- Rh1.10Mn1.10Sb0.80 (F-43m, C1b): Curie temperature (experimental) 350 K
- GdFe0.4Mn1.6 (Fd-3m, powder, C15 (MgCu2 type)): Curie temperature (experimental) 208 K